Table 8. Bandgap of some solids
Material	Eg (eV)
UCuSn	0
UPd₂Sn	0